As measured, Fe3(OH)6Cl (R-3m, powder, green rust GR1, interlayer water omitted from formula) is found to have a unit cell of a = 3.19 Å, c = 23.85 Å. As measured, UNiGe2 (polycrystal, CeNiSi2 type, structure type assumed, secondary phase present, 298 K) is found to have a unit cell of a = 3.97 Å, b = 16.48 Å, c = 4.08 Å. As measured, PbClF (matlockite) is found to have a unit cell of a = 4.106 Å, c = 7.23 Å. SrGeO3 (triclinic) was studied experimentally, and its unit cell equals a = 8.699 Å.